- Fe2TiO4 (A site, for Fe, 16 K): hyperfine field (lab-measured) 40 T
- Tm3Fe5O12 (garnet, high-field Tm c-site, in external field, for Tm): hyperfine field (lab-measured) 23 T